Some typical values of the band gap are 2.16 eV for CsInTe2 and 1.2 eV for CuTe2Cl.